Measured properties

| composition | density [g/cm³], experimental |
|---|---|
| Mo2C (β, hexagonal) | 9.2 |
| KF (Fm-3m, NaCl structure) | 2.5 |
| WP (Pnma, MnP-type) | 12.3 |
| Al2Te3 (P63mc, disordered-vacancy wurtzite type) | 4.54 |
| Tl2Cu3FeSe4 (bukovite, calculated from X-ray cell) | 7.4 |
| Ge2Bi2Te5 (trigonal, from X-ray cell, 293 K) | 7.17 |
| Xe2F3AsF6 (monoclinic) | 3.62 |
| Li2CO3 (C2/c, monoclinic) | 2.11 |
| Cr4B | 6.2 |
| Sr(ClO3)2 (293 K) | 3.152 |
| Al2O3 (R-3c, corundum, ruby) | 4 |
| HfP (hexagonal, theoretical (X-ray) density) | 9.78 |
| Na6Sn2Se7 (monoclinic, experimental density) | 3.71 |
| KCl (sylvite, mineral, from specific gravity) | 2 |
| C (graphite, annealed pyrolytic graphite, highly oriented) | 2.25 |
| Mo (specific gravity 60/60 F, 289 K) | 10.2 |
| B (293 K) | 2.3 |
| V2O3 (R-3c, karelianite, corundum type, from X-ray cell) | 5.021 |
| Sn (α (gray, diamond cubic)) | 5.768 |
| Si3N4 (ceramic, indicative value) | 3.1 |
| XeF3SbF6 (monoclinic) | 3.92 |
| Li2SnSe3 (monoclinic, calculated from X-ray cell) | 4.078 |
| Yb (bcc) | 6.54 |
| Hg(SCN)2 (C2/m) | 3.71 |